Measured properties

[lab-measured] InAs (undoped, 298 K): thermal conductivity = 29 W/(m K)